Q: What density has been measured for Rb2NaVF6 (Fm-3m, powder, elpasolite)?
A: 3.92 g/cm³.

Q: What density has been measured for Al (Fm-3m, X-ray density)?
A: 2.699 g/cm³.

Task: give the experimental result for La (Im-3m, γ (bcc), high-temperature phase, stable above 868 C).
Answer: density 5.98 g/cm³

Task: give the experimental result for Fe3(AsO4)2(H2O)8 (C2/m, parasymplesite, calculated from X-ray cell).
Answer: density 3.097 g/cm³

Q: What density has been measured for MgO (293 K)?
A: 3.58 g/cm³.

Q: What density has been measured for Hf (at STP)?
A: 13.09 g/cm³.

Q: What density has been measured for ZnSe (polycrystal, hot-pressed)?
A: 5.27 g/cm³.

Q: What density has been measured for CaSrV2O6(OH)2(H2O)3 (delrioite, printed as specific gravity)?
A: 3.16 g/cm³.

Q: What density has been measured for Cu2S (chalcocite, approximate specific gravity of mineral)?
A: 5.65 g/cm³.

Q: What density has been measured for K4Pb6(PO4)4(SeO4)2 (hexagonal, calculated from X-ray cell)?
A: 5.572 g/cm³.

Task: give the experimental result for Sr(Sr0.5U0.5)O3 (perovskite, from unit-cell volume).
Answer: density 6.128 g/cm³

Task: give the experimental result for Mg3Si4O10(OH)2 (talc, approximate specific gravity).
Answer: density 2.7 g/cm³

Q: What density has been measured for Na2Ge2Se5 (orthorhombic, first modification)?
A: 4.07 g/cm³.

Q: What density has been measured for HgNH2Cl (293 K)?
A: 5.7 g/cm³.

Q: What density has been measured for SrFe12O19 (P63/mmc, M-type hexagonal, theoretical (X-ray) density)?
A: 5.101 g/cm³.

Task: give the experimental result for Pd (288 to 293 K).
Answer: density 11.9 g/cm³